| compound | breakdown field [MV/cm], measured |
|---|---|
| SiC (6H) | 3.3 |
| KCl (d.c., 298 K) | 1 |
| TiO2 (film) | 0.5 |
| Al2O3 (ceramic) | 0.12 |